composition & method & Curie temperature [K] \\
\hline
MnPt3 (Pm-3m, Cu3Au type, atomically ordered) & experiment & 395 \\
La2BaCuO5 (P4/mbm) & experiment & 6.5 \\
TbFe0.4Mn1.6 (Fd-3m, powder, C15 (MgCu2 type)) & experiment & 146 \\
Mn3SbN (polycrystal, antiperovskite, ferrimagnetic-like order, first-order transition) & experiment & 353 \\
HoMo6S8 (Chevrel phase, helical magnetic structure sets in at 1.2 K) & experiment & 0.7 \\
La1.6Bi0.4MnNiO6 (perovskite) & experiment & 255 \\
Fe (monolayer, one monolayer on W(110), Ag covered) & experiment & 282 \\
YFe2 (Fd-3m, C15 cubic Laves) & experiment & 542 \\
Ba2FeReO6 (cubic double perovskite) & experiment & 303 \\
Ba2Mg2Fe12O22 (Y-type hexaferrite, ferrimagnetic transition) & experiment & 553 \\
La4Ba2Cu2O10 (P4/mbm, La 422-phase, tetragonal P4/mbm) & experiment & 5 \\
TbCo4B & experiment & 458 \\